Reported measurements

- YCl3(H2O)6 (monoclinic): formation enthalpy (measured) -2850 kJ/mol
- TiO (Fm-3m, NaCl type): formation enthalpy (measured) -517 kJ/mol
- NaBi (P4/mmm, CuAu type (L1_0), 298 K): formation enthalpy (measured) -65.2 kJ/mol
- HfO2 (298 K): formation enthalpy (measured) -1113 kJ/mol
- Cr2O3: formation enthalpy (measured) -1132.7 kJ/mol
- LaPb3 (Pm-3m, AuCu3 type, 298 K): formation enthalpy (measured) -206 kJ/mol
- LaNi2: formation enthalpy (measured) -59.9 kJ/mol
- VO (face-centred cubic, NaCl type, 298 K): formation enthalpy (measured) -432 kJ/mol